Measurements on ZrO2 (film, oxygen-deficient film) yield a refractive index of 2.05. By experiment, one obtains for FeCO3 (at 589 nm, siderite, mean of principal indices) a refractive index of 1.79. Measurements on Al2SiO4F2 (at 589 nm, topaz, least principal value, 298 K) yield a refractive index of 1.619. Measurements on MgFe2O4 (at 589 nm) yield a refractive index of 2.39. Measurements on Al2(SO4)(OH)4(H2O)5 (at 589 nm, meta-aluminite, approximate, greatest principal value) yield a refractive index of 1.513. Measurements on NaBePO4 (at 589 nm, beryllonite, least principal value) yield a refractive index of 1.55. By experiment, one obtains for BeAl2O4 (at 589 nm) a refractive index of 1.75. By experiment, one obtains for HgS (at 589 nm, cinnabar, in the basal plane, 293 K) a refractive index of 2.854.